Reported measurements

Mn2O3 (Ia-3, cubic bixbyite, 482 K) by measurement -> unit cell a = 9.426 Å
ThSiO4 (I41/amd, α, zircon type (thorite), grown from fluoride melt) by measurement -> unit cell a = 7.142 Å, c = 6.327 Å
NdOF (cubic) by measurement -> unit cell a = 5.595 Å
TaN (hexagonal) by measurement -> unit cell a = 5.191 Å, c = 2.911 Å
Fe3Si4O10(OH)2 (minnesotaite, monoclinic) by measurement -> unit cell b = 9.42 Å
Al4.341Fe0.092Ti0.160Si1.406O9.703 (mullite, mullite phase in sintered ceramic) by measurement -> unit cell a = 7.555 Å, b = 7.697 Å, c = 2.89 Å
Pb3Sc2WO9 (powder, perovskite, face-centred cubic doubled perovskite cell) by measurement -> unit cell a = 8.141 Å
ThO2 by measurement -> unit cell a = 5.601 Å
Se (hexagonal, chain, 299 K) by measurement -> unit cell a = 4.364 Å, c = 4.959 Å
CoB by measurement -> unit cell a = 3.948 Å, b = 5.243 Å, c = 3.037 Å
Ca10(PO4)6(OH)0.8(CO3)0.6 (apatite) by measurement -> unit cell a = 9.537 Å, c = 6.863 Å
ZrSiO4 (zircon) by measurement -> unit cell a = 6.607 Å, c = 5.982 Å
WSe2 (2H) by measurement -> unit cell a = 3.282 Å, c = 12.937 Å
Nb3N4 (film, cubic, grown on MgO (100) at 200 mTorr, Nb-deficient cubic) by measurement -> unit cell a = 4.343 Å
Cu3SbS4 (F-43m) by measurement -> unit cell a = 10.75 Å
Gd2S3 (I-43d, γ, Th3P4-defect structure) by measurement -> unit cell a = 8.372 Å